Experimental results

formula & method & thermal conductivity [W/(m K)] \\
\hline
Be3Al2Si6O18 (emerald, Cr3+-doped laser crystal, 298 K) & experiment & 5.6 \\
Al23O27N5 (ceramic, ALON, cubic, 300 K) & experiment & 12.6 \\
LiNbO3 (R3c, congruent composition, Li/Nb = 0.944, 298 K) & experiment & 3.92 \\
Al6Si2O13 (mullite, 873 K) & experiment & 2.94 \\
Al2O3 (R-3c, sapphire, along a, 310.9 K) & experiment & 32.4 \\
W (1300 K) & experiment & 113 \\
KMg3(AlSi3O10)F2 (fluorphlogopite, perpendicular to cleavage plane, along c) & experiment & 0.55 \\
Cu (250 K) & experiment & 406 \\
Si (Fd-3m, diamond, 125 K) & experiment & 598.6 \\
SiC (ceramic, pressureless sintered, 3.12 g/cm3, 1273 K) & experiment & 50 \\
Fe (electrolytic iron reference standard) & experiment & 76.8 \\
Nb (polycrystal, 173.2 K) & experiment & 53 \\
SiC (abrasive grain) & experiment & 90 \\
HfO2 (978 K) & experiment & 1.59 \\
UO2 (unirradiated, 1366 K) & experiment & 2.25 \\
Co2B & experiment & 14 \\
Hf (293 K) & experiment & 22.4 \\
YAlO3 (along b, 202 K) & experiment & 16.9 \\
Al2O3 (abrasive grain) & experiment & 28.9 \\
Pt (pure, 291 K) & experiment & 69.62 \\
C (Fd-3m, diamond, 500 K) & experiment & 1300 \\
Al2O3 (filler material) & experiment & 30 \\
C (graphite, pyrolytic, in the basal plane, 1200 K) & experiment & 448.1 \\
Ga6Sb5Te (2e+17 carriers per cm³, lattice part) & experiment & 7 \\
UO2 (Fm-3m, fluorite, 1273 K) & experiment & 3.51 \\
Pb0.96Sn0.04S (lattice part, n-type, 1% Sb-doped, 923 K) & experiment & 0.72 \\
TiC0.93 (80 K) & experiment & 27 \\
SiC (1200 K) & experiment & 58 \\
Si3N4 (ceramic, β, high-pressure hot-pressed without sintering additive, 298 K) & experiment & 30 \\
SiC (ceramic, typical structural ceramic) & experiment & 100 \\
Fe2VAl (298 K) & experiment & 27 \\
Fe0.65Ni0.35 (Invar, 64Fe-36Ni by mass) & experiment & 10 \\